Measured properties

Researchers measured CuGaTe2 and found that its spin-orbit splitting of the valence band is 710 meV.

Researchers measured CdSe (P63mc, wurtzite, 80 K) and found that its spin-orbit splitting of the valence band is 416 meV.

When GaP is measured, the spin-orbit splitting of the valence band is 94 meV.

Researchers measured ZnO (P63mc, wurtzite, negative sign: upper two valence bands reversed) and found that its spin-orbit splitting of the valence band is -8.7 meV.

Researchers measured SiC (R3m, 15R) and found that its spin-orbit splitting of the valence band is 7 meV.

Researchers measured GaN (P63mc, wurtzite) and found that its spin-orbit splitting of the valence band is 16 meV.